Values from experiment

- Cu2O (film, indirect transition fit, thin anodic passive film on Cu, photocurrent spectroscopy): optical gap (experimental) 2.3 eV
- Sb0.4Se0.6 (amorphous, film, Tauc gap, optical absorption, 298 K): optical gap (experimental) 1.5 eV
- CdS (approximate one-photon absorption edge, 298 K): optical gap (experimental) 2.5 eV
- Ge25Se75 (amorphous, film, evaporated, as-deposited, Tauc plot): optical gap (experimental) 2.04 eV
- Si0.91H0.09 (amorphous, film, a-Si:H, 9 at.% H, deposited at 250 C, unannealed, Tauc plot): optical gap (experimental) 1.64 eV
- Si0.85H0.15 (amorphous, film, hydrogenated a-Si, as-deposited, before implantation, optical absorption): optical gap (experimental) 1.75 eV
- Ba0.85Ca0.15Zr0.1Ti0.9O3 (ceramic, UV-visible): optical gap (experimental) 3.14 eV
- Ge25Sb15Se60 (film, average of absorptance and absorption-coefficient extrapolations, optical absorption): optical gap (experimental) 1.68 eV
- Ge20Sn10Se61Sb9 (amorphous, film, Tauc plot): optical gap (experimental) 1.45 eV
- CdS (P63mc, wurtzite, approximate value, 298 K): optical gap (experimental) 2.4 eV
- ZnO (P63mc, film, wurtzite, pulsed laser deposited film on sapphire, optical transmittance): optical gap (experimental) 3.37 eV
- InSe (n-type, photoresponse edge of electrode coated with CuISe3, photocurrent spectral cut-off): optical gap (experimental) 1.27 eV
- Hg0.806Cd0.194Te (n-type, Burstein-Moss shifted, effective donors 2.2e16 cm-3, infrared transmission, 200 K): optical gap (experimental) 0.13 eV
- CdS (film, ILGAR-grown, annealed at 375 C, mixed hexagonal and cubic, possible residual chlorine): optical gap (experimental) 2.45 eV
- Cu2O (film, N-doped (Sample 2, highest N), Tauc-Lorentz fit, spectroscopic ellipsometry): optical gap (experimental) 2.14 eV
- Bi2Fe4O9 (powder, mullite-type, direct transition, calcined above 873 K, diffuse reflectance): optical gap (experimental) 2.13 eV
- ZnO (P63mc, film, wurtzite, sol-gel, solution 1, preheated 250 C, annealed 800 C, optical transmittance): optical gap (experimental) 3.3 eV
- ZnIn2S4 (powder, direct, hydrothermal microspheres, UV-Vis DRS Tauc plot): optical gap (experimental) 2.43 eV
- HfO2 (film, indirect, from alpha^1/2 versus E, 0.2 um thick film, spectrophotometry): optical gap (experimental) 5.51 eV
- AgBr (approximate, absorption edge): optical gap (experimental) 2.8 eV
- Si (indirect, approximate, from linear extrapolation of square root of absorption coefficient, optical absorption extrapolation, 298 K): optical gap (experimental) 1.1 eV
- ZnO (P63mc, film, wurtzite, Al-doped, spray pyrolysis, direct, Tauc plot): optical gap (experimental) 3.3 eV
- BiOBr (powder, microplates, made in water): optical gap (experimental) 2.58 eV
- Zn2In2S5 (hexagonal, three-packet polytype): optical gap (experimental) 2.7 eV